Measured properties

[experimental] CdTe (film, cubic, CdCl2 treated, electroplated at 65 C, Tauc plot): optical gap = 1.49 eV
[experimental] La0.8Ca0.2Cr0.9Co0.1O3 (powder, orthorhombic perovskite, direct, Tauc plot, UV-visible absorption): optical gap = 2.44 eV
[experimental] Fe2O3 (film, α, hematite, spray-pyrolysed film): optical gap = 2.3 eV
[experimental] TiO2 (film, diffuse reflectance spectroscopy): optical gap = 3.1 eV
[experimental] La14V6CuO36.5 (polycrystal, diffuse reflectance, 298 K): optical gap = 2.9 eV
[experimental] TiO2 (I41/amd, film, anatase, undoped, sputtered): optical gap = 3.2 eV
[experimental] WO3 (film, indirect-transition Tauc plot, hydrothermally synthesized nanocrystalline film, Kubelka-Munk Tauc plot): optical gap = 2.6 eV
[experimental] TiO2 (amorphous, film, direct Tauc plot, as-deposited at 400 °C on glass, Tauc plot): optical gap = 3.27 eV
[experimental] SiC (P63mc, 4H, exciton gap, 2 K): optical gap = 3.27 eV
[experimental] SnSe (film, orthorhombic, direct, spray pyrolysis film deposited at 350 C, optical transmittance and absorbance): optical gap = 1.08 eV
[experimental] LaTiO3 (Pnma, distorted perovskite, GdFeO3-type, approximate, Mott insulator): optical gap = 0.2 eV
[experimental] Ba0.7Sr0.3TiO3 (film, direct allowed, lowest annealing temperature, fine-grained, on SiO2/Si, Tauc plot): optical gap = 4.2 eV
[experimental] Sb2Se3 (film, annealed in Se vapour): optical gap = 1.1 eV
[experimental] GdN (film, direct, majority spin, ferromagnetic phase, optical transmittance, 6 K): optical gap = 0.9 eV
[experimental] SiC (P63mc, 6H, transmission and reflectivity, 298 K): optical gap = 2.96 eV
[experimental] ZnO (P63mc, film, wurtzite, Al-doped, sputtered from 3 wt% Al2O3 target at 455 C, optical transmittance): optical gap = 3.48 eV
[experimental] NiO (film, cubic, sol-gel film annealed at 500 C, optical absorption, 298 K): optical gap = 3.69 eV
[experimental] Li2B4O7 (absorption edge): optical gap = 7.3 eV
[experimental] CdS (film, polycrystalline, chemical bath deposited, annealed in N2, UV-visible transmission): optical gap = 2.27 eV
[experimental] Cd0.75Hg0.25Te (film, electrodeposited as x = 0.72, annealed at 300 C with Hg loss, optical absorption): optical gap = 1.15 eV
[experimental] NiO (absorption cutoff, optical transmission): optical gap = 4.0 eV
[experimental] LaCrO3 (Pnma, orthorhombic, optical measurement): optical gap = 3.4 eV
[experimental] ZnSb (orthorhombic, p-type, optical absorption, 297 K): optical gap = 0.53 eV
[experimental] Ge0.07Ga0.93N (film, n-type, sputtered at 400 °C, nominal composition): optical gap = 3.02 eV